Another example is lithium yttrium tetrafluoride, with a band gap of 10.3 eV. Potassium trifluoronickelate exhibits a band gap of 6.2 eV.